Experimental results

- Mn0.798Fe2.202O4 (spinel): Curie temperature (measured) 325 °C
- Ca2.8Bi0.2Fe3.35Ge0.5V1.15O12 (garnet): Curie temperature (measured) 160 °C